Measured properties

Experiment gives In2O3 (Ia-3, bixbyite, n-type, flux grown, maximum observed, Hall, 298 K) an electron mobility of 100 cm²/(V s). Experiment gives Mg2Sn0.685Si0.3Sb0.015 (polycrystal, 2.2e+20 carriers per cm³, n-type, Sb-doped, hot-pressed, Hall) an electron mobility of 59 cm²/(V s). Experiments find that GaAs (F-43m, zinc blende, Hall, 300 K) has an electron mobility of 8900 cm²/(V s). Experiments find that Bi2Te3 (film, 5e+19 carriers per cm³, n-type, compact polycrystalline PLD film, 298 K) has an electron mobility of 102 cm²/(V s). Experiment gives EuS (Fm-3m, cubic, doped, n about 0.5-1e19 cm-3) an electron mobility of 30 cm²/(V s). Experiment gives Ga2O3 (C2/m, film, β, Sn-doped polycrystalline film, pulsed laser deposited at 880 C, Hall, 298 K) an electron mobility of 0.44 cm²/(V s). Experiments find that H2O (ice, drift, 208 K) has an electron mobility of 25 cm²/(V s). Experiment gives PbS (cubic) an electron mobility of 640 cm²/(V s). Experiments find that SnO2 (film, 4e+20 carriers per cm³, doped with 1.4 mol% Sb, oxygen-deficient, degenerate n-type) has an electron mobility of 15 cm²/(V s). Experiment gives GaAs (purest material available, drift, 300 K) an electron mobility of 8500 cm²/(V s). Experiments find that SiC (4H, n-type, donor density 1e17 cm-3, low field, drift, 298 K) has an electron mobility of 450 cm²/(V s). Experiment gives Na (Hall) an electron mobility of 58 cm²/(V s). Experiments find that GaN (pure material, 300 K) has an electron mobility of 1400 cm²/(V s). Experiment gives Bi2Te3 (tellurobismuthite) an electron mobility of 800 cm²/(V s). Experiment gives ZnO an electron mobility of 155 cm²/(V s). Experiment gives AgCl an electron mobility of 70 cm²/(V s). Experiments find that AgIn9Te14 (Hall, 600 K) has an electron mobility of 40 cm²/(V s). Experiments find that ZnO (film, 6.8e+20 carriers per cm³, heavily Ga-doped (GZO), DC sputtered on quartz) has an electron mobility of 7.9 cm²/(V s). Experiment gives InAs (2.1e+16 carriers per cm³, 300 K) an electron mobility of 25700 cm²/(V s). Experiments find that InN has an electron mobility of 1430 cm²/(V s). Experiments find that CdIn2S4 (1.2e+14 carriers per cm³, grown from melt with S excess, Hall, 120 K) has an electron mobility of 20 cm²/(V s). Experiment gives SnO2 (film, 1.2e+17 carriers per cm³, undoped, n-type, 50 nm film, Hall) an electron mobility of 9.9 cm²/(V s). Experiment gives In2O3 (film, 1.8e+20 carriers per cm³, polycrystalline, H-doped n-type, annealed at 200 C, Hall) an electron mobility of 130 cm²/(V s). Experiments find that InN (film, 4e+17 carriers per cm³) has an electron mobility of 2100 cm²/(V s).